Cu4SnS4
Band gap: 0.92 eV

CuGaSe2
Band gap: 1.68 eV